[measured] Ga2Mo2.85Si4.15 (P6222, powder, CrSi2 type): unit cell = a = 4.706 Å, c = 6.543 Å